Reported measurements

By experiment, one obtains for NbO2 (low-temperature phase (distorted rutile), low temperature) an elastic constant C11 of 433 GPa.

Measurements on AlSb (F-43m, sphalerite, 300 K) yield an elastic constant C11 of 89 GPa.

By experiment, one obtains for GaP (cubic, 298 K) an elastic constant C11 of 142 GPa.

By experiment, one obtains for K (Im-3m, bcc, 4.2 K) an elastic constant C11 of 4.2 GPa.

By experiment, one obtains for GaS (P63/mmc, β) an elastic constant C11 of 155 GPa.

By experiment, one obtains for Zr (hexagonal, 298 K) an elastic constant C11 of 143 GPa.

Measurements on CuZn (bcc, ordered) yield an elastic constant C11 of 129 GPa.

Measurements on TiC (Fm-3m, NaCl structure) yield an elastic constant C11 of 514 GPa.

By experiment, one obtains for Fe (Im-3m, bcc, 900 K) an elastic constant C11 of 197 GPa.

By experiment, one obtains for AlSb an elastic constant C11 of 88 GPa.

By experiment, one obtains for V (Im-3m, bcc) an elastic constant C11 of 232 GPa.

By experiment, one obtains for Ni3Al (Pm-3m, L1_2, 298 K) an elastic constant C11 of 223 GPa.

By experiment, one obtains for NH4Cl (solid, 155 K) an elastic constant C11 of 46 GPa.

By experiment, one obtains for Fe0.92O (Fm-3m, wüstite, 298 K) an elastic constant C11 of 246 GPa.

By experiment, one obtains for BaF2 (adiabatic, 300 K) an elastic constant C11 of 89 GPa.

Measurements on CsCl (300 K) yield an elastic constant C11 of 37 GPa.

By experiment, one obtains for Cu0.551Zn0.449 (β, adiabatic, 298 K) an elastic constant C11 of 119 GPa.

By experiment, one obtains for RbF (Fm-3m, NaCl structure, adiabatic, 298 K) an elastic constant C11 of 55 GPa.

By experiment, one obtains for SiO2 (α-cristobalite) an elastic constant C11 of 59 GPa.

Measurements on GaSb (F-43m, zinc blende, 300 K) yield an elastic constant C11 of 88 GPa.

Measurements on Be3Al2Si6O18 (beryl) yield an elastic constant C11 of 310 GPa.

By experiment, one obtains for Al an elastic constant C11 of 108 GPa.

By experiment, one obtains for MgO (adiabatic, 77.35 K) an elastic constant C11 of 306 GPa.

By experiment, one obtains for Be2SiO4 (phenacite, 298 K) an elastic constant C11 of 342 GPa.

Measurements on ZnS (hexagonal, 298 K) yield an elastic constant C11 of 122 GPa.

By experiment, one obtains for Ca3Fe2Si3O12 (andradite, garnet, 96 mol% andradite, 298 K) an elastic constant C11 of 289 GPa.

By experiment, one obtains for CdS (P63mc, wurtzite) an elastic constant C11 of 86 GPa.

By experiment, one obtains for Te (trigonal, 293 K) an elastic constant C11 of 36 GPa.

Measurements on CsBr (300 K) yield an elastic constant C11 of 30 GPa.

By experiment, one obtains for Ag (silver, 298 K) an elastic constant C11 of 122 GPa.

By experiment, one obtains for GaAs (F-43m, β-ZnS type, 298 K) an elastic constant C11 of 119 GPa.

By experiment, one obtains for NaBrO3 (cubic, 298 K) an elastic constant C11 of 54 GPa.